{"formula": "CsCl (Pm-3m, CsCl type, adiabatic, 286 K)", "source": "measured", "bulk modulus [GPa]": 18.22}